TbPdSn (TiNiSi type) by measurement -> unit cell a = 7.182 Å, b = 4.598 Å, c = 7.916 Å
Pd4.5Si (orthorhombic) by measurement -> unit cell a = 7.418 Å, b = 9.396 Å, c = 9.048 Å
Pb2O(SO4) (lanarkite) by measurement -> unit cell a = 13.769 Å, b = 5.698 Å, c = 7.079 Å
TbHg2 (P-3m1, CeCd2 type) by measurement -> unit cell a = 4.833 Å, c = 3.487 Å
Sc2O3 (Ia-3, bixbyite) by measurement -> unit cell a = 9.845 Å
WTe2 (orthorhombic WTe2 type) by measurement -> unit cell c = 14.028 Å
Ca3SiO5 (M3, stabilised by minor elements) by measurement -> unit cell a = 12.242 Å, b = 7.027 Å, c = 9.307 Å
CdCr2Se4 (Fd-3m, spinel) by measurement -> unit cell a = 10.745 Å
MgFeTaO5 (pseudobrookite, Cmcm setting, 793 K) by measurement -> unit cell a = 3.79 Å, b = 10.037 Å, c = 10.24 Å
KPb2Cl5 (challacolloite) by measurement -> unit cell a = 8.849 Å, b = 7.918 Å, c = 12.472 Å
Mg2VO4 (Fd-3m) by measurement -> unit cell a = 8.403 Å
Hg3NbF6 (P-3m1) by measurement -> unit cell a = 5.02 Å, c = 7.68 Å
RaCl2 by measurement -> unit cell a = 8.06 Å, b = 9.71 Å, c = 4.9 Å
Na2CaPO4F (nacaphite) by measurement -> unit cell a = 10.644 Å, b = 24.423 Å, c = 7.098 Å
Ag0.9Li0.1NbO3 (R3c, powder, R3c rhombohedral, 298 K) by measurement -> unit cell a = 5.52 Å, c = 13.79 Å
Al67Cr15Cu18 (hexagonal) by measurement -> unit cell a = 12.82 Å, c = 12.71 Å
Sn24P19.3Br8 (Pm-3n, type I clathrate) by measurement -> unit cell a = 10.814 Å
NH4AlF4 (I4/mcm, powder, β) by measurement -> unit cell a = 11.639 Å, c = 12.66 Å
Cr2As (P4/nmm, Cu2Sb type) by measurement -> unit cell a = 3.62 Å, c = 6.346 Å
Cr0.3358Si0.6642 (P6222, C40 type, 298 K) by measurement -> unit cell a = 4.424 Å, c = 6.347 Å
ZnSiAs2 by measurement -> unit cell a = 5.606 Å
CeNi2B3 (I4/mmm, 298 K) by measurement -> unit cell a = 7.62 Å, c = 8.63 Å
MoPt2 (MoPt2 type) by measurement -> unit cell a = 2.75 Å, b = 8.24 Å, c = 3.92 Å
Os (P63/mmc, hcp) by measurement -> unit cell a = 2.724 Å, c = 4.314 Å
KIO3 (Pm-3m, perovskite) by measurement -> unit cell a = 4.46 Å
CoB (B27 (FeB type)) by measurement -> unit cell a = 5.26 Å, b = 3.042 Å, c = 3.954 Å
LiAlSi4O10 (petalite) by measurement -> unit cell a = 11.76 Å, b = 5.14 Å, c = 7.62 Å
Mg2Ca (P63/mmc, C14) by measurement -> unit cell a = 6.2 Å, c = 10.2 Å
Tb0.95Bi0.05MnO3 (orthorhombic perovskite, 298 K) by measurement -> unit cell a = 5.321 Å, b = 5.858 Å, c = 7.429 Å
CdAl2S4 (I-4, defect chalcopyrite, 298 K) by measurement -> unit cell a = 5.55 Å, c = 10.3 Å
Tl2BaFe(NO2)6 (J2_1 or related cubic structure) by measurement -> unit cell a = 10.57 Å
SmCoO3 (cubic perovskite) by measurement -> unit cell a = 3.75 Å